Values from experiment

When KGaGe3O8 (at 589 nm, feldspar, least principal value) is measured, the refractive index is 1.615.

Researchers measured ZnS (at 5300 nm, α (hexagonal), along c) and found that its refractive index is 2.27.

Researchers measured PbCuSO4(OH)2 (at 589 nm, linarite, least principal value) and found that its refractive index is 1.809.

Researchers measured YAlO3 (typical value, middle principal value) and found that its refractive index is 1.938.